Laboratory data

As measured, WC is found to have a linear thermal expansion coefficient of 3.8 10⁻⁶/K.

Si3N4 (ceramic, pressureless sintered, with sintering aids, 298 to 1273 K) was studied experimentally, and its linear thermal expansion coefficient equals 3.4 10⁻⁶/K.

As measured, Ta (polycrystal, listed as ambient, may be a mean to higher temperature) is found to have a linear thermal expansion coefficient of 6.6 10⁻⁶/K.

Mn3Zn0.15Co0.85N (polycrystal, antiperovskite, mean below 250 K) was studied experimentally, and its linear thermal expansion coefficient equals 3.4 10⁻⁶/K.

Lu (along c, 500 K) was studied experimentally, and its linear thermal expansion coefficient equals 17 10⁻⁶/K.

K (at STP) was studied experimentally, and its linear thermal expansion coefficient equals 83 10⁻⁶/K.

Zn (polycrystal, hot-rolled, along the rolling grain, 293 to 373 K) was studied experimentally, and its linear thermal expansion coefficient equals 32.5 10⁻⁶/K.

Mo (4 K) was studied experimentally, and its linear thermal expansion coefficient equals 0.002 10⁻⁶/K.